Experimental results

Q: What monoclinic angle β has been measured for Y0.40Tm0.60NiO3 (powder, monoclinic perovskite, 295 K)?
A: 90.106 °.

Q: What monoclinic angle β has been measured for SN (film, β, epitaxial on KCl)?
A: 110 °.

Task: give the experimental result for CuPbTeO5 (monoclinic).
Answer: monoclinic angle β 108 °

Q: What monoclinic angle β has been measured for Na3Al16(SO4)2(PO4)10(OH)17(H2O)20 (peisleyite)?
A: 110 °.

Q: What monoclinic angle β has been measured for SrAl2Si6O16(H2O)5 (brewsterite)?
A: 94.4 °.

Task: give the experimental result for Cs8Ta6O19(H2O)14 (monoclinic).
Answer: monoclinic angle β 99.97 °

Q: What monoclinic angle β has been measured for K3Cu8S6 (monoclinic)?
A: 75.5 °.

Task: give the experimental result for CaNi(SiO3)2 (diopside type, given as the acute angle).
Answer: monoclinic angle β 74.2 °